Values from experiment

formula, source, thermal conductivity [W/(cm K)]
Cr (500 K), measured, 0.85
Ag (900 K), measured, 3.82
"Si (Fd-3m, diamond)", measured, 1.51
"Cu (high-purity, 600 K)", measured, 3.79
"Pd (face-centered cubic, 298 K)", measured, 0.718
"Ag (fcc, 283 to 373 K)", measured, 4.187
Mo (drawn), measured, 1.46
"UO2.01 (ceramic, corrected to theoretical density; steam-sintered, annealed in hydrogen, 333 K)", measured, 0.067
"MgAl2O4 (Fd-3m, spinel, natural ruby spinel R-54, Cr, Fe, V and Zn impurities, 170.46 K)", measured, 0.475
"B (polycrystal, β-rhombohedral, recommended value, high purity, 600 K)", measured, 0.113
"Se (in the basal plane, 298 K)", measured, 0.0131
"Fe (99.998+% pure, 1000 K)", measured, 0.326
NaCl (81 K), measured, 0.295
"Mo (technically pure, 298 K)", measured, 1.41
"ZnFe2O4 (ceramic, sintered at 1300 C, 300 K)", measured, 0.04
"Na0.513WO3 (along [100], 511 K)", measured, 0.258
"Re (P63/mmc, hcp, 298 K)", measured, 0.48
"Bi2Te2Se (lattice part, n-type, 300 K)", measured, 0.013
"CaO (Fm-3m, rocksalt, 298 K)", measured, 0.27
Ce (20 K), measured, 0.0189
"CaSnO3 (ceramic, sample density 5.08 g/cm3, water absorption 0.57%, 374 K)", measured, 0.0298
W (500 K), measured, 1.49
"Pt (high-purity, 100 K)", measured, 0.775
"SnO2 (ceramic, 98 wt% SnO2, bulk density 6.56 g/cm3, 310.5 K)", measured, 0.302